Experimental results

Task: give the experimental result for UAl2 (25 g load, 5 s).
Answer: microindentation hardness 820 kgf/mm²

Q: What microindentation hardness has been measured for ScSi1.66 (load 50-100 g)?
A: 897 kgf/mm².

Q: What microindentation hardness has been measured for NbB (50 g load)?
A: 2200 kgf/mm².

Task: give the experimental result for CoSi (773 K).
Answer: microindentation hardness 300 kgf/mm²

Q: What microindentation hardness has been measured for Pd (film, electrodeposit on Mo, annealed 20 h at 1070 C)?
A: 38 kgf/mm².

Task: give the experimental result for Fe2O3 (maghemite, natural mineral, mean value).
Answer: microindentation hardness 946 kgf/mm²

Q: What microindentation hardness has been measured for WC (ceramic, 50-100 g load, hot-pressed and annealed, carbidized at 2200 C)?
A: 2510 kgf/mm².

Task: give the experimental result for CaB6 (load 30 g).
Answer: microindentation hardness 2700 kgf/mm²

Task: give the experimental result for Mg2Si (Fm-3m, polycrystal, fluorite, cast, hot-pressed to reduce porosity).
Answer: microindentation hardness 450 kgf/mm²

Task: give the experimental result for VC (Fm-3m, cubic B1, 50 g load).
Answer: microindentation hardness 2940 kgf/mm²

Task: give the experimental result for CuAlTe2 (10 and 20 g loads).
Answer: microindentation hardness 182 kgf/mm²